Laboratory data

ZnSe (F-43m, zincblende, 300 K) | experimental | electron mobility 600 cm²/(V s)
InSb (78 K) | experimental | electron mobility 500000 cm²/(V s)
HgSe (n-type, 300 K) | experimental | electron mobility 15000 cm²/(V s)
GaAs (film, 3.7e+14 carriers per cm³, n-type, vapor phase epitaxial, Hall, 300 K) | experimental | electron mobility 7740 cm²/(V s)